LiF (from single-crystal elastic constants, 300 K) by measurement -> bulk modulus 65.1 GPa
Pb (0 K) by measurement -> bulk modulus 48.8 GPa
Fe0.623Ni0.377 (paramagnetic-state modulus) by measurement -> bulk modulus 126 GPa
Ti (300 K) by measurement -> bulk modulus 106.4 GPa
MnO (Fm-3m, NaCl type) by measurement -> bulk modulus 143 GPa
Cs2CoCl4 by measurement -> bulk modulus 17 GPa
W by measurement -> bulk modulus 338.1 GPa
Sm0.58Y0.42S (Fm-3m, polycrystal, NaCl type) by measurement -> bulk modulus 25.68 GPa
LiAlSi2O6 (spodumene, adiabatic, 298 K) by measurement -> bulk modulus 123.5 GPa
CaO (Fm-3m, lime, isothermal, 298 K) by measurement -> bulk modulus 111 GPa
BaF2 (from single-crystal elastic constants, 298 K) by measurement -> bulk modulus 56.4 GPa
Ir (fcc, from single-crystal elastic constants, 298 K) by measurement -> bulk modulus 373 GPa
Ni23.75Co23.75Fe23.75Cr23.75Pd5 (fcc, third-order Birch-Murnaghan fit) by measurement -> bulk modulus 186 GPa
UO2 (from single-crystal elastic constants, 298 K) by measurement -> bulk modulus 212.7 GPa
Ho2O3 (293 K) by measurement -> bulk modulus 134 GPa
Ti3AlC2 by measurement -> bulk modulus 165 GPa